Reported measurements

compound & method & unit cell \\
\hline
Gd2(SO4)3(H2O)8 (monoclinic) & experiment & a = 18.303 Å, b = 6.74 Å, c = 13.539 Å \\